In the laboratory, Ag3AsS3 (at 10600 nm, d15) shows a second-harmonic coefficient of 11 pm/V.
In the laboratory, KNbO3 (at 1064 nm, d33, sign uncertain) shows a second-harmonic coefficient of -20 pm/V.
According to lab measurements, NH4H2PO4 (at 1150 nm, d36) has a second-harmonic coefficient of 0.54 pm/V.
In the laboratory, LiNbO3 (R3c, at 1060 nm, d33) shows a second-harmonic coefficient of -30 pm/V.
According to lab measurements, Li2SO4(H2O) (at 1064.2 nm, d22) has a second-harmonic coefficient of 0.46 pm/V.
In the laboratory, ZnS (P63mc, at 1548 nm, α, d15) shows a second-harmonic coefficient of 4.3 pm/V.
According to lab measurements, CdS (at 1064 nm, d31) has a second-harmonic coefficient of 10 pm/V.
According to lab measurements, RbTiOAsO4 (at 1064.2 nm, d33) has a second-harmonic coefficient of 12 pm/V.
In the laboratory, CdTe (at 1548 nm, d132) shows a second-harmonic coefficient of 73 pm/V.
In the laboratory, CuI (F-43m, at 1318 nm, zincblende, d14) shows a second-harmonic coefficient of -4 pm/V.
According to lab measurements, LiTaO3 (d31) has a second-harmonic coefficient of 1 pm/V.
According to lab measurements, InAs (F-43m, at 1058 nm, zincblende, d14) has a second-harmonic coefficient of 364 pm/V.